Experimental results

composition & method & density [g/cm³] \\
\hline
KF (initial density of shock-compression sample) & experiment & 2.49 \\
Fe (α, bcc, from lattice constant, 298 K) & experiment & 7.876 \\
PbSbO2Cl (nadorite) & experiment & 7.02 \\
Ta (printed as specific gravity) & experiment & 16.6 \\